MoO3 (291 K) | measured | formation enthalpy -176.5 kcal/mol
Re3Si (298 K) | measured | formation enthalpy -12.6 kcal/mol
Cr7C3 (P31c, hexagonal, 298 K) | measured | formation enthalpy -45.5 kcal/mol
Nd2Zr2O7 (298 K) | measured | formation enthalpy -967.24 kcal/mol
ZrSiO4 (298 K) | measured | formation enthalpy -484 kcal/mol
TlCl (298 K) | measured | formation enthalpy -48.8 kcal/mol
CuBr2 (monoclinic, 298 K) | measured | formation enthalpy -33.8 kcal/mol
NH4NCS | measured | formation enthalpy -20 kcal/mol